Values from experiment

Measurements on (NH4)2ZrF6 (orthorhombic) yield a unit cell of a = 13.44 Å, b = 11.64 Å, c = 7.72 Å.